Ti0.9379Co0.0621O2 (film, optical reflectance, 298 K) by measurement -> optical gap 3.39 eV
AgGaGe2Se6 (200 K) by measurement -> optical gap 2.24 eV
Na0.5Bi1.5O2Cl by measurement -> optical gap 3.04 eV
Ga2O3 (film, β, ultrathin 2D film printed from liquid metal, Tauc plot) by measurement -> optical gap 4.8 eV
Sr2Si5N8 (approximate, reflection spectrum) by measurement -> optical gap 4.4 eV
CdS (film, direct; sputtered 190 W, 30 min, 330 °C substrate, Tauc plot, 300 K) by measurement -> optical gap 2.47 eV
BaTiO3 (energy where absorption coefficient is 10^4 cm-1, optical absorption) by measurement -> optical gap 3.26 eV
Ta2O5 (film, sputtered, Tauc-Lorentz fit, spectroscopic ellipsometry) by measurement -> optical gap 4.2 eV
Cu3BiS3 (film, reactively sputtered, phase pure) by measurement -> optical gap 1.4 eV
GeTe (amorphous, Tauc extrapolation, quadratic law, optical absorption, 298 K) by measurement -> optical gap 0.7 eV
AlB12 (β, optical absorption, 300 K) by measurement -> optical gap 2.5 eV
SiC (P63mc, 6H, indirect exciton gap, free-exciton binding energy not added, photoluminescence, 2 to 4 K) by measurement -> optical gap 3.02 eV